Ni (fcc) | measured | Young's modulus 186 GPa
MgAl2O4 (Fd-3m, ceramic, spinel, sintered, about 5% porosity) | measured | Young's modulus 238 GPa
Mn (cubic) | measured | Young's modulus 198 GPa
HfB2 (ceramic, 1073 K) | measured | Young's modulus 485 GPa
Al (polycrystal, Hill average of single-crystal elastic constants, 293.2 K) | measured | Young's modulus 70.3 GPa
KCl (Fm-3m, sylvite, along [110]) | measured | Young's modulus 20.5 GPa
ZrO2 (ceramic, tetragonal, unirradiated, near-surface layer) | measured | Young's modulus 214 GPa
Be (hcp) | measured | Young's modulus 313 GPa